Laboratory data

Fe (α, zero Zn concentration, dc furnace field 2000 A/m, for Zn, 1039 K) | experimental | diffusion coefficient 3.5e-12 cm²/s
Fe (Im-3m, polycrystal, α, ferromagnetic, for Au, 1034.4 K) | experimental | diffusion coefficient 1.58e-12 cm²/s